Measurements on TiSi (Pmmm) yield a microindentation hardness of 1040 kgf/mm².